Experimental results

Measurements on Cs0.89(Fe2.97Fe0.03)(Si3.08Fe0.90Al0.02)O10(OH)2 (C2/m, Cs-tetra-ferri-annite) yield a bulk modulus of 26 GPa.

Measurements on TiO2 (P42/mnm, rutile, from high-pressure experiments) yield a bulk modulus of 209 GPa.

Measurements on Al5SiO9.5 (Pbam, mullite, derived from single-crystal elastic constants, 298 K) yield a bulk modulus of 171 GPa.

Measurements on AgCl (adiabatic, 298 K) yield a bulk modulus of 44.1 GPa.

Measurements on Mg3Al2Si3O12 (pyrope, isothermal) yield a bulk modulus of 171 GPa.

By experiment, one obtains for BN (P63/mmc, hexagonal (graphite-like), 300 K) a bulk modulus of 36.5 GPa.

Measurements on K (Im-3m, bcc, 298 K) yield a bulk modulus of 3.1 GPa.

By experiment, one obtains for Y3Al5O12 (Ia-3d, garnet) a bulk modulus of 187 GPa.

By experiment, one obtains for NaI (from measured single-crystal elastic constants, 180 K) a bulk modulus of 16.8 GPa.

Measurements on SrCO3 (Pnma, strontianite (aragonite type), adiabatic, from single-crystal stiffnesses, 298 K) yield a bulk modulus of 59 GPa.

Measurements on Bi2S3 yield a bulk modulus of 36.6 GPa.

By experiment, one obtains for RbF (Fm-3m, NaCl structure, adiabatic, 298 K) a bulk modulus of 26.2 GPa.